Laboratory data

According to lab measurements, LaFeAsO (As site, zero applied field, antiferromagnetic state, for As, along c, 2.2 K) has a hyperfine field of 1.6 T. According to lab measurements, BaFe12O19 (hexaferrite, 2a site, for Fe, 80 K) has a hyperfine field of 52 T.